Measured properties

## MnPS3 (Neel type in layer)
Experimental results
magnetic order: antiferromagnetic

## PbMnBO4 (sillimanite type, ferromagnetic within and between chains)
Experimental results
magnetic order: ferromagnetic

## La0.79Ca0.21MnO3 (specimen with more doped holes)
Experimental results
magnetic order: ferromagnetic

## SmCo2P2
Experimental results
magnetic order: antiferromagnetic